formula, source, formation enthalpy [kcal/mol]
H4P2O7 (relative to white phosphorus), measured, -538
Mn3O4, measured, -329
Na2PtCl6 (298 K), measured, -274
"Li2O (fluorite type, 298 K)", measured, -142
"MnO2 (amorphous, 298 K)", measured, -117
In2Te3 (298 K), measured, -47
BeAl6O10 (298 K), measured, -1340
PbCO3 (cerussite), measured, -168
"NiSO4(H2O)6 (green, 298 K)", measured, -645
ScBr3 (298 K), measured, -170
"Se (amorphous, glassy, relative to hexagonal Se, 298 K)", measured, 1.2
"Mn3(PO4)2 (amorphous, amorphous or colloidal precipitate)", measured, -738